Laboratory data

## InSe (R3m, γ)
Lab-measured results
unit cell: a = 4.002 Å, c = 24.961 Å

## Dy2(OH)4SO4 (powder)
Lab-measured results
unit cell: a = 13.854 Å, b = 3.599 Å, c = 6.247 Å

## CdGeO3 (orthorhombic, Pbnm setting)
Lab-measured results
unit cell: a = 5.211 Å, b = 5.261 Å, c = 7.426 Å

## Co(NH3)5(H2O)I3 (cubic)
Lab-measured results
unit cell: a = 10.82 Å

## ThFe4As12 (Im-3, filled skutterudite)
Lab-measured results
unit cell: a = 8.297 Å

## Ce12Pd95.09B24
Lab-measured results
unit cell: a = 11.745 Å, b = 10.457 Å, c = 15.976 Å

## KBrO4 (barite type)
Lab-measured results
unit cell: a = 8.93 Å, c = 7.488 Å

## Tl (α, hP2)
Lab-measured results
unit cell: a = 3.457 Å

## Sb2.16As0.84S2 (pääkkönenite)
Lab-measured results
unit cell: a = 10.75 Å, c = 12.49 Å

## MnF2 (P42/mnm, rutile)
Lab-measured results
unit cell: a = 4.873 Å, c = 3.31 Å

## CaSO4 (anhydrite)
Lab-measured results
unit cell: a = 6.991 Å, b = 6.996 Å, c = 6.238 Å

## CoSb3 (Im-3, skutterudite)
Lab-measured results
unit cell: a = 9.036 Å

## Cs2CuCl2.2Br1.8 (I4/mmm, tetragonal, 298 K)
Lab-measured results
unit cell: a = 5.274 Å, c = 16.735 Å

## ZnIn2S4 (polytype XXIVa)
Lab-measured results
unit cell: c = 296.16 Å

## Ge2Ni2Y (I4/mmm, ThCr2Si2 type)
Lab-measured results
unit cell: a = 4.042 Å, c = 9.776 Å

## BaS2 (YbS2 type)
Lab-measured results
unit cell: a = 9.299 Å, b = 4.736 Å, c = 8.993 Å

## Mg2Pb (cF12)
Lab-measured results
unit cell: a = 6.81 Å

## RbPuF5 (KUF5 type)
Lab-measured results
unit cell: a = 15.22 Å, c = 10.61 Å

## Fe2Al4Si5O18 (Fe-cordierite, 298 K)
Lab-measured results
unit cell: c = 9.28 Å

## Na3BO3 (P21/c setting)
Lab-measured results
unit cell: a = 5.687 Å, b = 7.53 Å, c = 9.993 Å

## Tb3Co11B4 (P6/mmm, Ce3Co11B4 type, 298 K)
Lab-measured results
unit cell: c = 9.828 Å

## (SnSe)1.15(V1.28Se2)6 (film, VSe2 sublattice of misfit layer compound)
Lab-measured results
unit cell: a = 3.427 Å

## BPS4 (monoclinic)
Lab-measured results
unit cell: a = 10.38 Å, b = 6.05 Å, c = 6.69 Å

## Ge0.94Mn0.06 (powder)
Lab-measured results
unit cell: a = 5.668 Å